Experiment gives GaSb (acceptor, for Zn) a defect level above the valence band of 0.024 eV. Experiments find that CdS (acceptor, on Cd site, for Cu) has a defect level above the valence band of 1 eV. Experiments find that Ge (double acceptor, second ionization level, for Co) has a defect level above the valence band of 0.43 eV. Experiments find that Ge (acceptor, for vacancy-oxygen pair) has a defect level above the valence band of 0.32 eV. Experiments find that Ge (deep level of multiply occupiable impurity, for Au) has a defect level above the valence band of 0.15 eV. Experiment gives ZnO (acceptor, -/0, Li on Zn site, uncertainty 0.10 eV, for Li) a defect level above the valence band of 0.65 eV. Experiments find that CdTe (donor, Bi on Cd site, for Bi) has a defect level above the valence band of 0.71 eV. Experiments find that Si (ion implanted, annealed above 500 C, for Si interstitial cluster) has a defect level above the valence band of 0.52 eV. Experiment gives SiC (P63mc, 6H, acceptor, first of two levels, p-type, for Be) a defect level above the valence band of 0.42 eV. Experiments find that Cd0.3Zn0.7Se (Cr 2+/1+ level, optical ionization energy from fit to photoionization spectrum, for Cr, 4 K) has a defect level above the valence band of 2.196 eV. Experiments find that In0.53Ga0.47As (deep level attributed to Fe, for Fe) has a defect level above the valence band of 0.37 eV. Experiments find that GaAs (hole trap, thermal emission activation energy, for Cr) has a defect level above the valence band of 0.9 eV. Experiments find that SiC (R3m, 15R, acceptor, shallow level, for B) has a defect level above the valence band of 0.39 eV. Experiments find that SiC (P63mc, 6H, acceptor, shallow Be on Si site, for Be) has a defect level above the valence band of 0.42 eV. Experiments find that Si (acceptor, for Mo) has a defect level above the valence band of 0.3 eV. Experiment gives CdTe (acceptor, Te site, for Sb) a defect level above the valence band of 0.29 eV. Experiments find that GaAs (for Cu) has a defect level above the valence band of 0.25 eV. Experiment gives SiC (R3m, 15R, acceptor, one of inequivalent lattice sites, for Ga) a defect level above the valence band of 0.311 eV. Experiment gives Si (first donor, (0/+), for vacancy-Sn pair) a defect level above the valence band of 0.32 eV. Experiments find that SiC (R3m, 15R, acceptor, one of several inequivalent sites, for Al) has a defect level above the valence band of 0.23 eV. Experiments find that GaAs (acceptor, optical ionization energy, for Cu) has a defect level above the valence band of 0.157 eV. Experiment gives GaAs (acceptor, complex center, for Ge complex) a defect level above the valence band of 0.08 eV. Experiment gives Si (electron-irradiated p-type, for aluminum-vacancy complex) a defect level above the valence band of 0.45 eV. Experiments find that Si (for interstitial boron-substitutional boron pair) has a defect level above the valence band of 0.3 eV. Experiments find that ZnGeP2 (acceptor, for Au) has a defect level above the valence band of 0.5 eV. Experiments find that Si (acceptor, hole trap H1, for carbon-oxygen-hydrogen (COH) complex) has a defect level above the valence band of 0.38 eV. Experiments find that SiC (4H, deep donor, HK4 center, p-type, for carbon vacancy) has a defect level above the valence band of 1.49 eV. Experiment gives Si ((+/0) transition, after 20 MeV Br ion irradiation, for divacancy) a defect level above the valence band of 0.215 eV. Experiments find that BaTiO3 (thermal level, Rh3+/4+, for Rh) has a defect level above the valence band of 1 eV. Experiments find that GaAs (deep acceptor on Ga site, free energy of ionization extrapolated to 0 K, for Cr) has a defect level above the valence band of 0.81 eV. Experiment gives GaAs (acceptor, for Ge complex) a defect level above the valence band of 0.07 eV. Experiment gives ZnS (film, doubly charged (V_Zn2-), from PL line using assumed gap 3.68 eV, for Zn vacancy, 4.7 K) a defect level above the valence band of 1.09 eV.